composition	effective paramagnetic moment (experimental) [μB]
Pr2O3 (for Pr)	3.6